Table 7. Forbidden gap of some solids
Material	$E_g$ (eV)
Ag2ZnSiS4	3.28
Ag2ZnGeS4	2.5